Measured properties

## RbMnF3 (Pm-3m, cubic perovskite)
Measured results
Curie-Weiss temperature: -119 K

## DyRh2Ge2
Measured results
Curie-Weiss temperature: 32 K

## GdC82 (powder, endohedral metallofullerene Gd@C82)
Measured results
Curie-Weiss temperature: -0.65 K

## GdBa2Cu3O7 (Gd moments, oxygen content printed as 6+delta)
Measured results
Curie-Weiss temperature: -5 K